Experimental results

ZrB2 (ceramic, pressureless sintered, bulk density 5.60 g/cm3, 298 K) | measured | thermal conductivity 56 W/(m K)
Nb4AlC3 (ceramic, highly oriented (textured) sample, in the basal plane) | measured | thermal conductivity 21 W/(m K)
ZrSiO4 (zircon, natural mineral, along c, 422 K) | measured | thermal conductivity 4.1 W/(m K)
TiO2 (P42/mnm, rutile, along c, 273 K) | measured | thermal conductivity 13 W/(m K)
Cu1.97S (polycrystal, p-type, spark plasma sintered, 1000 K) | measured | thermal conductivity 0.48 W/(m K)
TaN (948 K) | measured | thermal conductivity 9.5 W/(m K)
BeO (ceramic, substrate ceramic, density 2.85 g/cm3, 293 K) | measured | thermal conductivity 260 W/(m K)
In (bct, 200 K) | measured | thermal conductivity 90 W/(m K)
BeO (commercial packaging insulator) | measured | thermal conductivity 251 W/(m K)
TiS2 (lattice part, near-stoichiometric, out-of-plane, along c, 300 K) | measured | thermal conductivity 4.2 W/(m K)
NaCl (polycrystal, rock salt, natural rock salt pressed at 8000 atm, 273 K) | measured | thermal conductivity 6.3 W/(m K)
Cu (commercially pure, 473 K) | measured | thermal conductivity 372 W/(m K)
Be (polycrystal, commercially pure grade, up to 1.5% BeO) | measured | thermal conductivity 216 W/(m K)
Eu0.1Co4Sb12 (4.9e+20 carriers per cm³, filled skutterudite, nominal filling, 7.9% void occupancy found) | measured | thermal conductivity 4.4 W/(m K)
Ni (commercial purity, 99.5% Ni, 473 K) | measured | thermal conductivity 73 W/(m K)
Bi (approximate value, 294 K) | measured | thermal conductivity 8.3 W/(m K)